Experimental results

composition & method & extinction coefficient \\
\hline
MoO3 (film, at 700 nm, CVD on Si at 200 °C, effective value) & experiment & 0.056 \\
Cu (at 10000 nm, 300 K) & experiment & 68 \\
Ag (film, at 550 nm, indicative, varies with preparation) & experiment & 3.32 \\
ZnS (at 58.4 nm) & experiment & 0.2 \\
Ir (at 124 nm) & experiment & 1.01 \\
GaP (at 207 nm, 300 K) & experiment & 2.353 \\
Nb (at 632.8 nm) & experiment & 3.61 \\
MoSi2 (I4/mmm, at 590.4 nm, C11b, along c) & experiment & 2.781 \\
CdSe (at 488 nm, in the basal plane) & experiment & 0.57 \\
Pd (film, at 1937 nm) & experiment & 9.889 \\
Pt (film, at 500 nm) & experiment & 4.1 \\
GaAs (at 37100 nm, at reststrahlen extinction peak, approximate) & experiment & 11.6 \\
Ge (at 590.4 nm) & experiment & 1.76 \\
Sn (at 630 nm) & experiment & 5.48 \\
NbSi2 (P6222, at 400 nm, C40, along c) & experiment & 2.751 \\
Si (at 632 nm, 298 K) & experiment & 0.019 \\
Ag (at 9920 nm, 298 K) & experiment & 53.7 \\
Ti (at 589 nm, 300 K) & experiment & 2.77 \\
CoSi2 (Fm-3m, film, at 12398 nm, fluorite, epitaxial MBE film) & experiment & 44.647 \\
Cu (at 1550 nm, 298 K) & experiment & 11.05 \\
PbS (at 88.56 nm) & experiment & 0.665 \\
GaAs (at 800 nm) & experiment & 0.09 \\
Cr (at 632.8 nm, bulk) & experiment & 4.4 \\
Ti (film, at 532 nm, 298 K) & experiment & 2.9 \\